Experimental results

Al2O3 (R-3c, ceramic, dense, fine-grained) | experimental | Poisson's ratio 0.25
Cu (cold-worked) | experimental | Poisson's ratio 0.35
Ta4AlC3 (β) | experimental | Poisson's ratio 0.23
Si3N4 (ceramic) | experimental | Poisson's ratio 0.21
Al2O3 (R-3c, corundum) | experimental | Poisson's ratio 0.23
Pb (polycrystal, rolled, chemical lead, 298 K) | experimental | Poisson's ratio 0.43
Au (polycrystal, worked, 291 K) | experimental | Poisson's ratio 0.422
Co | experimental | Poisson's ratio 0.32
SiC (ceramic, sintered with Al2O3 additive, high-purity beta-SiC powder, 298 K) | experimental | Poisson's ratio 0.15
Al67Cu20Fe7Ru6 (icosahedral quasicrystal, 298 K) | experimental | Poisson's ratio 0.228
B4C (ceramic) | experimental | Poisson's ratio 0.162
Ti (polycrystal) | experimental | Poisson's ratio 0.345